{"formula": "BaCoS2 (P2/c, monoclinic)", "source": "lab-measured", "magnetic order": "antiferromagnetic"}
{"formula": "Fe4N (film)", "source": "lab-measured", "magnetic order": "ferromagnetic"}
{"formula": "Fe2O3 (R-3c, hematite (α, corundum), canted above 260 K)", "source": "lab-measured", "magnetic order": "antiferromagnetic"}
{"formula": "Y2.9La0.1Ga1.2Fe3.8O12 (Ia-3d, garnet)", "source": "lab-measured", "magnetic order": "ferrimagnetic"}
{"formula": "YbCrO3 (Pnma)", "source": "lab-measured", "magnetic order": "antiferromagnetic"}
{"formula": "Mn5Ge2 (ξ)", "source": "lab-measured", "magnetic order": "antiferromagnetic"}
{"formula": "MnCoGe (P63/mmc, Ni2In type)", "source": "lab-measured", "magnetic order": "ferromagnetic"}
{"formula": "Ni2MnSn (Heusler)", "source": "lab-measured", "magnetic order": "ferromagnetic"}
{"formula": "Cd0.2CoTi0.2Fe1.6O4 (Fd-3m, spinel)", "source": "lab-measured", "magnetic order": "ferrimagnetic"}
{"formula": "MnTe2 (Pa-3, pyrite, non-collinear)", "source": "lab-measured", "magnetic order": "antiferromagnetic"}
{"formula": "YbTiO3 (orthorhombic)", "source": "lab-measured", "magnetic order": "ferromagnetic"}
{"formula": "LuMnO3 (Pnma, orthorhombic GdFeO3 type, E-type)", "source": "lab-measured", "magnetic order": "antiferromagnetic"}
{"formula": "FeO (cubic (fcc))", "source": "lab-measured", "magnetic order": "antiferromagnetic"}
{"formula": "NiF2 (canted spins, weak ferromagnetism)", "source": "lab-measured", "magnetic order": "antiferromagnetic"}
{"formula": "Sr2FeMoO6 (perovskite, Fe/Mo ordered)", "source": "lab-measured", "magnetic order": "ferrimagnetic"}
{"formula": "NH4Fe2F6 (Pnma, orthorhombic modified pyrochlore)", "source": "lab-measured", "magnetic order": "antiferromagnetic"}
{"formula": "Mn2F5", "source": "lab-measured", "magnetic order": "antiferromagnetic"}
{"formula": "Ba0.875Sr0.125MnO3 (9R)", "source": "lab-measured", "magnetic order": "antiferromagnetic"}
{"formula": "Ca2MnO4 (K2NiF4 type, with weak ferromagnetism)", "source": "lab-measured", "magnetic order": "antiferromagnetic"}
{"formula": "NdCr2Si2C (P4/mmm, polycrystal, CeMg2Si2 type)", "source": "lab-measured", "magnetic order": "ferromagnetic"}
{"formula": "Pr0.82Gd0.18B4 (ground state, below a ferromagnetic phase)", "source": "lab-measured", "magnetic order": "antiferromagnetic"}
{"formula": "Pb2Sr2TbCu3O8 (Tb sublattice, quasi 2-D and 3-D components)", "source": "lab-measured", "magnetic order": "antiferromagnetic"}
{"formula": "LaMnO3 (perovskite, ferromagnetic (001) planes coupled antiparallel)", "source": "lab-measured", "magnetic order": "antiferromagnetic"}
{"formula": "YCrO3 (Pnma, canted)", "source": "lab-measured", "magnetic order": "antiferromagnetic"}
{"formula": "CeCoGe", "source": "lab-measured", "magnetic order": "antiferromagnetic"}
{"formula": "SmFeO3 (distorted perovskite, canted)", "source": "lab-measured", "magnetic order": "antiferromagnetic"}
{"formula": "RbFeCl3 (P63/mmc, hexagonal, noncollinear)", "source": "lab-measured", "magnetic order": "antiferromagnetic"}
{"formula": "FeF3 (crystalline, canted (weak ferromagnet))", "source": "lab-measured", "magnetic order": "antiferromagnetic"}
{"formula": "HoVO4 (I41/amd, zircon, hyperfine-enhanced nuclear spin order at mK temperatures, zero field, 0.003 K)", "source": "lab-measured", "magnetic order": "antiferromagnetic"}
{"formula": "U(Pt0.95Pd0.05)3 (hexagonal, spin-density wave type)", "source": "lab-measured", "magnetic order": "antiferromagnetic"}
{"formula": "LaFeAsO (stripe order)", "source": "lab-measured", "magnetic order": "antiferromagnetic"}
{"formula": "TbOCl (P4/nmm)", "source": "lab-measured", "magnetic order": "antiferromagnetic"}